Experimental results

compound	Néel temperature (experimental) [K]
NdFeO3 (perovskite, Fe sublattice ordering, slightly canted)	693